The bandgap of Tc3Mo is 0 eV, as it is metallic.

For ThTc2, the bandgap is zero.